Experimental results

When Ta6Ni16Si7 (Fm-3m, Th6Mn23 type (G phase)) is measured, the unit cell is a = 11.21 Å.

Researchers measured MnSb and found that its unit cell is a = 4.13 Å, c = 5.78 Å.

When Cu2ZnSnS4 (tetragonal) is measured, the unit cell is a = 5.44 Å.

Researchers measured (PbS)1.12VS2 (monoclinic misfit layer, PbS sublattice) and found that its unit cell is b = 5.79 Å.